[measured] K4Nb6O17 ((100) layered perovskite): band gap = 3.3 eV
[measured] Mg2Sn (value for 0 K, electrical measurements, 0 K): band gap = 0.33 eV
[measured] AgNbO3: band gap = 2.7 eV
[measured] AgGaGe5Se12 (orthorhombic γ-phase): band gap = 2.13 eV
[measured] SiC (hexagonal, 300 K): band gap = 3.0 eV
[measured] ZnTe (300 K): band gap = 2.25 eV
[measured] CdIn2Se4 (P-42m, α, indirect, absorption edge): band gap = 1.51 eV
[measured] GaAs (direct): band gap = 1.43 eV
[measured] ZnS (F-43m, zinc blende, low temperature, transmission and reflectivity): band gap = 3.84 eV
[measured] Al0.0732Ga0.9268N (P63mc, film, wurtzite, from near-band-edge emission peak, n-type unintentionally doped, on sapphire, micro-photoluminescence, 298 K): band gap = 3.59 eV
[measured] RbCl (Fm-3m, NaCl structure): band gap = 8.35 eV
[measured] PbSe (Fm-3m, rock salt, direct, 300 K): band gap = 0.27 eV
[measured] GaN (P63mc, film, wurtzite, direct, 4 K): band gap = 3.5 eV
[measured] InN (P63mc, wurtzite, direct): band gap = 0.65 eV
[measured] PbS (direct, 300 K): band gap = 0.42 eV
[measured] ZnSe (F-43m, zincblende, direct, 300 K): band gap = 2.58 eV